Researchers measured Fe3F8(H2O)2 (C2/m) and found that its Curie-Weiss temperature is -240 K.
When Mn0.0103Cu0.9897 (slow-cooled solid solution) is measured, the Curie-Weiss temperature is 3.8 K.
Researchers measured Fe0.3965Co0.6035Cl2 (in the basal plane) and found that its Curie-Weiss temperature is 15.41 K.
When Dy2O2Bi (I4/mmm, powder, ThCr2Si2 type) is measured, the Curie-Weiss temperature is -25.3 K.
When HoS is measured, the Curie-Weiss temperature is -15 K.
Researchers measured GdRhPb (P-62m, ZrNiAl type, Curie-Weiss fit above 50 K, 0.1 T, along a) and found that its Curie-Weiss temperature is 10 K.
When Ti2FeRh5B2 (P4/mbm, fit above 250 K) is measured, the Curie-Weiss temperature is 200 K.
When Fe0.007Cu0.993 (approximate, spin-glass alloy) is measured, the Curie-Weiss temperature is -2 K.
When FeF2 (tetragonal) is measured, the Curie-Weiss temperature is -117 K.
Researchers measured CaPrBaCu3O7 (polycrystal, tetragonal, Curie-Weiss fit with temperature-independent term) and found that its Curie-Weiss temperature is -27.4 K.
Researchers measured Pd2MnSn (Fm-3m, L2_1) and found that its Curie-Weiss temperature is 201 K.
Researchers measured Mn2P2O7 (fit 195-770 K) and found that its Curie-Weiss temperature is -23 K.
Researchers measured EuCd2 and found that its Curie-Weiss temperature is 50 K.
Researchers measured Na2NiAlF7 (powder) and found that its Curie-Weiss temperature is -25 K.
When GdAu2In (Fm-3m, L2_1 (Heusler)) is measured, the Curie-Weiss temperature is -14 K.
When CuK2(SO4)2(H2O)6 (Curie-Weiss fit below 1 K) is measured, the Curie-Weiss temperature is 0.052 K.